Experimental results

composition	diffusion prefactor D0 (measured) [cm²/s]
Ni (polycrystal, paramagnetic region, for Ni, 973 to 1463 K)	1.7
Pb0.917Sn0.083 (for Pb)	0.0027
Mo0.65W0.35 (for W, 1773 to 2673 K)	28
Zr0.85Ca0.15O1.85 (for Zr)	0.035